Experimental results

Bi (trigonal) was studied experimentally, and its unit cell equals a = 4.55 Å, c = 11.86 Å.
CsMnF3 (Pm-3m, cubic perovskite (CsMnF3 II), high-pressure phase quenched to ambient conditions) was studied experimentally, and its unit cell equals a = 4.328 Å.